Experimental results

Experiments find that KMnCl3 (tetragonal) has a Curie-Weiss temperature of -122 K. Experiment gives Dy2O3 a Curie-Weiss temperature of -18 K.